Values from experiment

- Bi2Sr2CaCu2O8 (film, Bi-2212): unit cell (lab-measured) c = 30.85 Å
- Al (Fm-3m, fcc, 99.996 mass% purity, 293 K): unit cell (lab-measured) a = 4.05 Å